Experimental results

Experiment gives Bi2(SnO3)3 (ceramic, at 1 MHz, 293 K) a static permittivity of 30.
Experiments find that SiO2 (amorphous, film, LPCVD from TEOS + O2 at 700 C, contains OH) has a static permittivity of 4.
Experiments find that MnWO4 (component eps11, 5-500 kHz, 298 K) has a static permittivity of 19.3.
Experiments find that Zn2Ti0.5Zr0.5O4 (β) has a static permittivity of 30.